Measured properties

composition, source, core-level binding energy [eV]
"Ra (4s, for Ra)", experimental, 1208